| formula | diffusion prefactor D0 [cm²/s], measured |
|---|---|
| Si (low impurity concentration, for H, along [111]) | 0.01 |
| Au0.35Ni0.65 (polycrystal, for Au) | 0.51 |
| Cr0.143Ni0.857 (polycrystal, for Cr, 1223 to 1473 K) | 5.66 |
| GaAs (for Li) | 0.53 |
| Na2Si2O5 (amorphous, glass, self-diffusion, for Na, 573 to 723 K) | 0.032 |
| Fe0.801Si0.199 (for Fe, 1173 to 1373 K) | 0.63 |
| Ta (Im-3m, bcc, for Ta) | 0.21 |
| SiO2 (amorphous, for Na) | 6.9 |
| CdTe (effective, at Cd pressure P(Cd, c.s.), for Sn, 1020 to 1190 K) | 0.083 |
| GaAs (acceptor dopant, for Cd) | 0.05 |
| Ti (polycrystal, β, first of two Arrhenius terms, for Nb, 1273 to 1873 K) | 0.005 |
| InP (for Fe, 873 to 1223 K) | 3 |
| Co (polycrystal, for Co, 1393 to 1643 K) | 0.23 |
| Ti (P63/mmc, α, 0-1.5 at.% C, for C, 973 to 1153 K) | 5.06 |
| U (γ, chemical diffusion, solid solution range, for Si, 1123 to 1323 K) | 20 |
| Cu2O (for Cu, 1073 to 1323 K) | 0.12 |